{"formula": "Be3Al2Si6O18 (at 589 nm, beryl (emerald), mean of the indices, natural gem, Cr-coloured)", "source": "measured", "refractive index": 1.6}
{"formula": "TiO2 (film, at 800 nm, substrate at 350 C)", "source": "measured", "refractive index": 2.4}
{"formula": "Ca2Mn(PO4)2(H2O)2 (at 589 nm, fairfieldite, single tabulated value)", "source": "measured", "refractive index": 1.6}
{"formula": "Fe3(PO4)2(H2O)8 (at 589 nm, vivianite, least principal value)", "source": "measured", "refractive index": 1.6}